Reported measurements

composition, source, unit cell
"RhSe1.75 (Pa-3, C2)", measured, a = 6.015 Å
Fe7S8 (pyrrhotite 4C), measured, "a = 11.902 Å, b = 6.859 Å, c = 22.787 Å"
FeB (B27), measured, a = 4.053 Å
"MgLa (Pm-3m, B2)", measured, a = 3.98 Å
"Tl2Ba2Ca2Cu3O10 (I4/mmm, Tl-2223, oxygen content 10-delta)", measured, a = 3.85 Å
"MgBr2 (P-3m1, CdI2 type)", measured, a = 3.841 Å
Ba2NaNb5O15 (orthorhombic), measured, c = 3.995 Å
"YO1.335 (P-3m1, film, hexagonal, phase in plasma-sprayed ZrO2-Y2O3 coating)", measured, "a = 3.875 Å, c = 6.034 Å"
"Na2Al2Si3O10 (metanatrolite, monoclinic, dehydrated natrolite)", measured, "a = 16 Å, b = 16.73 Å, c = 6.4 Å"
"MgFe2O4 (Fd-3m, ceramic, spinel, slowly cooled from 1200 C)", measured, a = 8.356 Å
"Pt3Sb (I4/mmm, D023)", measured, "a = 3.94 Å, c = 16.96 Å"
ErCl3(H2O)6 (298 K), measured, c = 7.834 Å
K2PO3F, measured, "a = 7.554 Å, b = 5.954 Å, c = 10.171 Å"
Er5(BO3)2F9 (298 K), measured, "a = 20.312 Å, b = 6.095 Å, c = 8.246 Å"
"ThSb2 (P4/nmm, Cu2Sb type (C38))", measured, "a = 4.353 Å, c = 9.172 Å"
"Nb0.5Ti0.5 (polycrystal, bcc, cold-worked wire)", measured, a = 3.28 Å
"Al2Si2O5(OH)4 (kaolinite, triclinic cell, in natural mixture with sericite)", measured, b = 8.9 Å
"AsNCa3 (orthorhombic Pbnm anti-perovskite, 15 K)", measured, "a = 6.716 Å, b = 6.711 Å, c = 9.52 Å"
Rb2TeBr6 (160 K), measured, a = 10.713 Å
Zr2Al (hexagonal), measured, "a = 4.894 Å, c = 5.928 Å"
"LiNbO3 (R3c, 297 K)", measured, "a = 5.148 Å, c = 13.863 Å"
ZnO (hexagonal), measured, "a = 3.249 Å, c = 5.205 Å"
"K6Be3Si6O18(H2O)9 (P32, OSB-1 (OSO framework type))", measured, "a = 10.093 Å, c = 7.626 Å"
CaFeSi2O6 (hedenbergite), measured, "a = 9.852 Å, b = 9.031 Å, c = 5.242 Å"